Measured properties

Experiments find that GaN (P63mc, wurtzite, high temperature, along a) has a linear thermal expansion coefficient of 5.6 10⁻⁶/K.
Experiment gives SiO2 (amorphous, fused silica, mean over range, 273 to 1273 K) a linear thermal expansion coefficient of 0.5 10⁻⁶/K.
Experiments find that BeO (ceramic) has a linear thermal expansion coefficient of 10.6 10⁻⁶/K.
Experiments find that MgAl2O4 (Fd-3m, ceramic, spinel, not stated whether mean up to T, 1273 K) has a linear thermal expansion coefficient of 8.2 10⁻⁶/K.
Experiments find that Be (20 K) has a linear thermal expansion coefficient of 0.0046 10⁻⁶/K.
Experiments find that Ag (cold worked) has a linear thermal expansion coefficient of 19.6 10⁻⁶/K.
Experiment gives Cu (polycrystal, oxygen-free copper, 298 K) a linear thermal expansion coefficient of 16.5 10⁻⁶/K.
Experiments find that Sb (along c, 200 K) has a linear thermal expansion coefficient of 16.15 10⁻⁶/K.